| compound | optical gap [eV], measured |
|---|---|
| MoS4 (amorphous, film, S/Mo ratio approximately 4, pulsed laser deposited, Tauc plot) | 1.55 |
| BiCuSO (powder, approximate, optical absorption spectroscopy, 298 K) | 1.1 |
| As2SeTe2 (amorphous, photon energy where absorption coefficient is about 8 cm-1, optical transmission, 298 K) | 0.83 |
| CdS (film, cubic (zincblende), chemical bath deposited on ITO, annealed in H2+N2 at 400 C, optical transmission and reflection, 298 K) | 2.37 |
| AlSb (300 K) | 1.74 |
| BiOBr (powder, indirect, Tauc plot, nanosheet powder, UV-vis diffuse reflectance, 298 K) | 2.77 |
| GaP (film, microcrystalline, plasma-enhanced ALD at 380 C, optical absorption) | 2.2 |
| Ba0.7Sr0.3TiO3 (film, perovskite, direct allowed, [111]-oriented epitaxial film on MgO, transmission) | 3.55 |
| ZnSe (film, sputtered, 170 nm thick, ellipsometry) | 2.59 |
| ZnO (film, Al-doped, magnetron sputtered at high oxygen partial pressure, optical transmission) | 3.3 |
| CdGa2Se4 (in the basal plane) | 2.57 |
| HgGa2S4 (if edge analysed as direct transitions, unpolarized optical absorption) | 2.84 |
| Sn1.15S (Pnma, film, herzenbergite, direct Tauc plot, made at 250 C, optical absorption) | 1.75 |
| SnO2 (direct forbidden, along c) | 3.93 |
| ZnO (film, 2.6e+20 carriers per cm³, doped with 1.4 at% Al, Burstein-Moss shifted) | 3.79 |
| Ga2O3 (β, polarised absorption edge, E parallel to c, along c) | 4.6 |
| B (amorphous, film, Tauc-type fit to eps2, non-direct transitions, deposited at 300 C, optical transmission, 298 K) | 0.71 |
| SrBi4O7 (powder, indirect-type plot, (F(R)hv)^1/2, diffuse reflectance) | 2.5 |
| CdTe (film, cubic, direct, on (Cd-Zn)S/FTO, annealed before CdCl2 treatment, Tauc plot) | 1.51 |
| InGaZnO4 | 3.4 |
| CH (amorphous, film, a-C:H, dual beam CH4+Ar, H/C 1.0) | 0.34 |
| Mg0.23Zn0.77O (P63mc, film, wurtzite, direct, film on quartz, transmission, 298 K) | 3.71 |
| TiO2 (powder, sol-gel derived, UV-Vis absorption edge) | 3.23 |
| SbSeI (light polarised E parallel to c, along c) | 1.66 |
| Te3Cl2 (powder, diffuse reflectance) | 1.3 |
| ZrSe2 (P-3m1, C6 (CdI2 type), 298 K) | 1.2 |
| Se (photon energy where absorption coefficient is 100 cm-1, 298 K) | 1.74 |
| TiO2 (I41/amd, film, anatase, indirect, deposited at 500 °C, Tauc plot) | 3.32 |
| SnS (film, orthorhombic, direct, undoped, as-deposited, 400 nm thick, Tauc plot, 298 K) | 1.85 |
| WO3 (amorphous, film, sol-gel, lowest annealing temperature (100 C), UV spectrophotometry) | 3.62 |
| CuIn0.89Ga0.11Se2 (film, grown by three-stage process) | 1.0 |
| HgGa2Se4 (I-4, ordered vacancy compound, unpolarized, if data analysed as direct transitions, optical absorption) | 1.95 |